Values from experiment

[experimental] BiFeO3 (G-type with incommensurate cycloid modulation): magnetic order = antiferromagnetic
[experimental] Nd0.5Sr0.5MnO3 (CE-type, coexisting with A-type): magnetic order = antiferromagnetic
[experimental] HoRh2Si2 (low-temperature phase III, k=(0,0,1)): magnetic order = antiferromagnetic
[experimental] Ag(SO3F)2 (observed below 40 K): magnetic order = ferromagnetic
[experimental] GdNiAl (P-62m, Fe2P type): magnetic order = ferromagnetic
[experimental] Nd0.5Bi2.5Fe5O12 (film, garnet, 450 nm epitaxial film on (111) GGG): magnetic order = ferrimagnetic
[experimental] NdCo9Si2 (I41/amd, BaCd11-derived tetragonal): magnetic order = ferromagnetic
[experimental] CoO (fcc magnetic-ion lattice): magnetic order = antiferromagnetic
[experimental] Pr2Fe14B (powder): magnetic order = ferromagnetic
[experimental] Mn2Sb (tetragonal): magnetic order = ferrimagnetic
[experimental] CsMnBr3(H2O)2: magnetic order = antiferromagnetic
[experimental] Zn0.5Cd0.5Cr2Se4 (helical): magnetic order = antiferromagnetic
[experimental] CaMnBi2 (P4/nmm, ZrCuSi2 type): magnetic order = antiferromagnetic
[experimental] KFeCl3 (Pnma, orthorhombic, collinear): magnetic order = antiferromagnetic
[experimental] CeIn3 (Pm-3m, AuCu3 type, bulk): magnetic order = antiferromagnetic
[experimental] Fe2Ti (P63/mmc, MgZn2 type): magnetic order = antiferromagnetic
[experimental] KO2: magnetic order = antiferromagnetic
[experimental] CeRu2SiGe: magnetic order = antiferromagnetic
[experimental] ZrZn2 (weak ferromagnet, crystalline): magnetic order = ferromagnetic
[experimental] Fe2O3 (α, hematite, canted, weakly magnetic): magnetic order = antiferromagnetic
[experimental] Nd5Fe2B6 (R-3m): magnetic order = ferromagnetic
[experimental] Cr (sinusoidal structure): magnetic order = antiferromagnetic
[experimental] Ag0.33V2O5 (β, charge-ordered insulating ground state): magnetic order = antiferromagnetic
[experimental] NdBi: magnetic order = antiferromagnetic
[experimental] Rb0.89Fe1.58Se2: magnetic order = antiferromagnetic
[experimental] CrI3 (exfoliated bilayer, antiferromagnetic between layers): magnetic order = antiferromagnetic
[experimental] RhMn3 (Pm-3m, L1_2, triangular spin structure): magnetic order = antiferromagnetic
[experimental] CrTe3: magnetic order = antiferromagnetic
[experimental] La4Ni3O8 (I4/mmm): magnetic order = antiferromagnetic
[experimental] MnCl2 (R-3m, trigonal): magnetic order = antiferromagnetic
[experimental] La0.6Sr0.4MnO3 (observed at room temperature, 300 K): magnetic order = ferromagnetic
[experimental] EuTe (ferromagnetic (111) planes, alternating NSNS): magnetic order = antiferromagnetic